Reported measurements

KTiOAsO4 (d31) by measurement -> second-harmonic coefficient 2.8 pm/V
GaP (at 3390 nm, cubic, d14) by measurement -> second-harmonic coefficient 35 pm/V
KH2AsO4 (d14) by measurement -> second-harmonic coefficient 0.51 pm/V
ZnGeP2 (d36, for mid-IR use) by measurement -> second-harmonic coefficient 75 pm/V
KH2AsO4 (at 694 nm, tetragonal, class -42m, d36) by measurement -> second-harmonic coefficient 0.39 pm/V
Gd2(MoO4)3 (at 1064 nm, orthorhombic, class mm2, d32) by measurement -> second-harmonic coefficient 2.4 pm/V
Ba2NaNb5O15 (at 1064.2 nm, d33, point group mm2) by measurement -> second-harmonic coefficient -18 pm/V
BaTiO3 (at 1060 nm, d33 (zzz)) by measurement -> second-harmonic coefficient -8 pm/V
AgGaS2 (chalcopyrite, d36) by measurement -> second-harmonic coefficient 13 pm/V
LiB3O5 (d31 = d15) by measurement -> second-harmonic coefficient -0.67 pm/V
KTiOAsO4 (at 1064 nm, d15, relative to KTP) by measurement -> second-harmonic coefficient 2.5 pm/V
CuCl (F-43m, at 10600 nm, zincblende, d14) by measurement -> second-harmonic coefficient 4.2 pm/V
BaTiO3 (at 1064 nm, d33) by measurement -> second-harmonic coefficient 6.8 pm/V
CuI (at 1064 nm, d14) by measurement -> second-harmonic coefficient -4.7 pm/V
K3Li2Nb5O15 (at 1064.2 nm, tetragonal, d15) by measurement -> second-harmonic coefficient 5.5 pm/V
GaP (at 4700 nm, d14, referenced to GaAs d14 = 94 pm/V) by measurement -> second-harmonic coefficient 35 pm/V
BiB3O6 (d222, full tensor notation) by measurement -> second-harmonic coefficient 2.5 pm/V
AgGaSe2 (d36, for mid-IR use) by measurement -> second-harmonic coefficient 33 pm/V
KH2PO4 (at 694.3 nm, d14) by measurement -> second-harmonic coefficient 0.39 pm/V
SiO2 (quartz (point group 32), d11) by measurement -> second-harmonic coefficient 0.33 pm/V
HgS (at 10600 nm, d11, crystal class 32) by measurement -> second-harmonic coefficient 50 pm/V
LiNbO3 (at 1064 nm, d33, congruent melting composition) by measurement -> second-harmonic coefficient -30 pm/V
KNbO3 (orthorhombic (mm2), d31, fundamental 1064 nm where available) by measurement -> second-harmonic coefficient -8.9 pm/V
KNbO3 (at 1064 nm, d333) by measurement -> second-harmonic coefficient 22 pm/V